Experimental results

Researchers measured PbS (galena, specific gravity of mineral, rounded) and found that its density is 7.6 g/cm³.

Researchers measured Fe (purified, 99.95% Fe, annealed sheet) and found that its density is 7.88 g/cm³.

When Sb (rounded value, 298 K) is measured, the density is 6.6 g/cm³.

When CaCO3 (R-3c, calcite, mineral specific gravity) is measured, the density is 2.7 g/cm³.

When Cs2RbPdF6 (I4/mmm, tetragonal, 298 K) is measured, the density is 4.8 g/cm³.

When Na12K3Ca6Fe3Zr3Si26O73(OH)Cl2 (R3m, davinciite, directly measured) is measured, the density is 2.82 g/cm³.

When (ZrO2)0.97(Y2O3)0.03 (ceramic, tetragonal) is measured, the density is 6.05 g/cm³.

When PbSO4 (anglesite, approximate specific gravity of mineral) is measured, the density is 6.25 g/cm³.

When FeIn2S4 (indite, given as specific gravity) is measured, the density is 4.59 g/cm³.

Researchers measured Fe3Al2(SiO4)3 (garnet, 298 K) and found that its density is 4.33 g/cm³.

Researchers measured Bi2Te3 (tellurobismuthite, 298 K) and found that its density is 7.862 g/cm³.

Researchers measured Cs2HgSn3Se8 (orthorhombic) and found that its density is 5.194 g/cm³.